{"formula": "Pb (standard conditions)", "source": "experimental", "heat capacity [J/(mol K)]": 26.9}
{"formula": "AlN (ceramic, substrate ceramic, density 3.3 g/cm3)", "source": "experimental", "heat capacity [J/(mol K)]": 29.6}
{"formula": "Na2SO4(H2O)10 (P21/c, 298 K)", "source": "experimental", "heat capacity [J/(mol K)]": 575.7}
{"formula": "K3Fe(CN)6 (298 K)", "source": "experimental", "heat capacity [J/(mol K)]": 316}
{"formula": "CdIn2S4 (300 K)", "source": "experimental", "heat capacity [J/(mol K)]": 166.8}
{"formula": "InAs (F-43m, zincblende, 298 K)", "source": "experimental", "heat capacity [J/(mol K)]": 47.6}
{"formula": "U (291 K)", "source": "experimental", "heat capacity [J/(mol K)]": 30}
{"formula": "P (yellow, 282 K)", "source": "experimental", "heat capacity [J/(mol K)]": 24.5}
{"formula": "Na2SeO3 (298.15 K)", "source": "experimental", "heat capacity [J/(mol K)]": 126.1}
{"formula": "Sc (P63/mmc, hcp, 298 K)", "source": "experimental", "heat capacity [J/(mol K)]": 24.5}
{"formula": "Nb (Im-3m, bcc, 298.15 K)", "source": "experimental", "heat capacity [J/(mol K)]": 24.6}
{"formula": "Pt (Fm-3m, fcc, 298 K)", "source": "experimental", "heat capacity [J/(mol K)]": 25.86}
{"formula": "Ag2S (orthorhombic, 298 K)", "source": "experimental", "heat capacity [J/(mol K)]": 76.53}
{"formula": "C60 (fullerene, 298 K)", "source": "experimental", "heat capacity [J/(mol K)]": 520}
{"formula": "Pt (preheated to 1600 C and slowly cooled, smoothed data, 273 K)", "source": "experimental", "heat capacity [J/(mol K)]": 25.86}
{"formula": "Li (293 K)", "source": "experimental", "heat capacity [J/(mol K)]": 22.94}
{"formula": "W (Im-3m, bcc, 273 to 373 K)", "source": "experimental", "heat capacity [J/(mol K)]": 25.4}
{"formula": "Al (source labels it c_v, 300 K)", "source": "experimental", "heat capacity [J/(mol K)]": 24.3}
{"formula": "Cd (near room temperature)", "source": "experimental", "heat capacity [J/(mol K)]": 26}
{"formula": "SnO2 (tetragonal, 298 K)", "source": "experimental", "heat capacity [J/(mol K)]": 52.6}
{"formula": "CuBr (298.15 K)", "source": "experimental", "heat capacity [J/(mol K)]": 54.74}
{"formula": "AlN (hexagonal)", "source": "experimental", "heat capacity [J/(mol K)]": 32.6}
{"formula": "DyCl3 (298 K)", "source": "experimental", "heat capacity [J/(mol K)]": 100}
{"formula": "Am (α, 298 K)", "source": "experimental", "heat capacity [J/(mol K)]": 25.86}
{"formula": "B4C (R-3m, 298.15 K)", "source": "experimental", "heat capacity [J/(mol K)]": 53.09}
{"formula": "Ti (273 K)", "source": "experimental", "heat capacity [J/(mol K)]": 25.45}
{"formula": "Be (standard conditions)", "source": "experimental", "heat capacity [J/(mol K)]": 16.45}
{"formula": "As (α, grey)", "source": "experimental", "heat capacity [J/(mol K)]": 24.4}
{"formula": "Hf (P63/mmc, hcp)", "source": "experimental", "heat capacity [J/(mol K)]": 25.52}
{"formula": "W", "source": "experimental", "heat capacity [J/(mol K)]": 26.17}
{"formula": "Ag2CO3", "source": "experimental", "heat capacity [J/(mol K)]": 109.62}
{"formula": "Zn (average value for solid)", "source": "experimental", "heat capacity [J/(mol K)]": 25.5}